What is the bandgap of Li2BaSnS4? It is about 3.07 eV.

Gd2SnSe5 is a semiconductor with a bandgap of 1.7 eV.